Experiments find that AgBr (4.2 K) has an electron mass of 0.29 m_e.

Experiment gives Ag2S (300 K) an electron mass of 0.2 m_e.

Experiments find that PbBi4Te7 (P-3m1, effective carrier mass, strongly degenerate n-type) has an electron mass of 0.29 m_e.

Experiment gives PbSe (n-type, band edge, L-point ellipsoid, longitudinal, 1.2 to 4.2 K) an electron mass of 0.07 m_e.

Experiments find that InAs (low temperature) has an electron mass of 0.024 m_e.

Experiments find that Ne (solid, from Wannier series of methyl iodide impurity) has an electron mass of 0.5 m_e.

Experiment gives Cd3As2 (amorphous, film, 5.1e+18 carriers per cm³, cyclotron mass, low temperature) an electron mass of 0.1 m_e.

Experiments find that CdO (300 K) has an electron mass of 0.2 m_e.

Experiments find that AlSb has an electron mass of 0.3 m_e.

Experiment gives SrTiO3 (5.3e+20 carriers per cm³, density-of-states, all ellipsoids, n-type hydrogen-reduced, 4.2 K) an electron mass of 4.9 m_e.

Experiment gives Ge (transverse, 30 to 100 K) an electron mass of 0.081 m_e.

Experiment gives GaP (cubic, X minimum, above the saddle point, longitudinal, 4.2 K) an electron mass of 2.2 m_e.

Experiments find that GaN (P63mc, wurtzite, longitudinal) has an electron mass of 0.2 m_e.

Experiments find that PbTe (Fm-3m, rock-salt, longitudinal) has an electron mass of 0.21 m_e.

Experiment gives Ga0.5In0.5Sb (polycrystal, 4.3e+18 carriers per cm³, n-type, 300 K) an electron mass of 0.05 m_e.

Experiments find that HgTe (5.8e+18 carriers per cm³, at Fermi level, degenerate n-type, 300 K) has an electron mass of 0.062 m_e.

Experiments find that TiO2 (I41/amd, anatase, approximate) has an electron mass of 1 m_e.

Experiments find that Cd2SnO4 (film, 7e+20 carriers per cm³, degenerate n-type, sputtered, from imaginary permittivity, 298 K) has an electron mass of 0.39 m_e.

Experiments find that In0.53Ga0.47As (F-43m, zinc blende, T approaching 0 K) has an electron mass of 0.041 m_e.

Experiments find that AlAs (transverse, 300 K) has an electron mass of 0.19 m_e.

Experiments find that ZnSb has an electron mass of 0.18 m_e.

Experiments find that GaAs (bulk, approximate value) has an electron mass of 0.065 m_e.

Experiment gives SiC (P63mc, 4H, along c, 298 K) an electron mass of 0.33 m_e.

Experiment gives SiC (P63mc, film, 4H, along c) an electron mass of 0.29 m_e.